CdSe (P63mc) was studied experimentally, and its bulk modulus equals 53 GPa.
MgAl2O4 (adiabatic, isotropic average from single-crystal moduli, 300 K) was studied experimentally, and its bulk modulus equals 209.9 GPa.
As measured, ZnS is found to have a bulk modulus of 76.37 GPa.
Fe was studied experimentally, and its bulk modulus equals 167.93 GPa.
As measured, ZnF2 (P42/mnm, rutile, isothermal, Hill average of single-crystal constants, 298 K) is found to have a bulk modulus of 109.57 GPa.
Mg2Si was studied experimentally, and its bulk modulus equals 57 GPa.
Mg0.95Si0.95Al0.1O3 (perovskite, K' fixed at 4, extrapolated from 17-23 GPa data) was studied experimentally, and its bulk modulus equals 257 GPa.
SiC (β (cubic)) was studied experimentally, and its bulk modulus equals 224 GPa.
As measured, SrSO4 (celestite) is found to have a bulk modulus of 82.5 GPa.
UO2 (polycrystal, cubic, 293 K) was studied experimentally, and its bulk modulus equals 212 GPa.
As measured, Mg2SiO4 (Fd-3m, spinel) is found to have a bulk modulus of 183 GPa.
NaCl (halite, isothermal) was studied experimentally, and its bulk modulus equals 26.4 GPa.
LiF (298 K) was studied experimentally, and its bulk modulus equals 67 GPa.
As measured, Na (adiabatic, 299 K) is found to have a bulk modulus of 6.61 GPa.
Se (hexagonal) was studied experimentally, and its bulk modulus equals 7.9 GPa.
As measured, Al (polycrystal, worked) is found to have a bulk modulus of 74.6 GPa.